LiNbO3 exhibits a band gap of about 4.0 eV.

It takes approximately 1.0 eV to lift an electron across the band gap of NbI5.

AgNbO3 (Eg = 2.8 eV) is a semiconductor.

The band gap of Nb3Ga is 0 eV, as it is metallic.